According to lab measurements, Pb0.9Ba0.1(Zn0.2833Nb0.5667Ti0.15)O3 (ceramic, relaxor, room-temperature value, 298 K) has a static permittivity of 7000.
In the laboratory, (Bi0.5Na0.5TiO3)0.9(Bi0.5K0.5TiO3)0.05(BaTiO3)0.05 (at 1 kHz) shows a static permittivity of 700.
According to lab measurements, Pr0.7Gd0.3TiNbO6 (ceramic, microwave) has a static permittivity of 48.
In the laboratory, Bi0.473Na0.473Ba0.054TiO3 (Mn-doped, along [111]) shows a static permittivity of 279.